Values from experiment

Experiment gives Ba8Ga10Si36 (powder, type-I clathrate, diffraction) a Debye temperature of 352.17 K. Experiment gives Tl2Ba2CaCu2O8 (low-temperature limit, approximate, calorimetric) a Debye temperature of 250 K. Experiment gives NH4Br (CsCl type, elastic) a Debye temperature of 177 K. Experiment gives La2Se3 (I-43d, Th3P4 type, from heat capacity at 70 K, calorimetric, 70 K) a Debye temperature of 240 K. Experiments find that Cs (determined at low temperature) has a Debye temperature of 40 K. Experiment gives Ca (low-temperature limit, T to 0 K, calorimetric) a Debye temperature of 234 K. Experiments find that CdIn2S4 (effective value at the stated temperature, calorimetric, 70 K) has a Debye temperature of 308 K. Experiment gives MgO (elastic, 800 K) a Debye temperature of 902 K.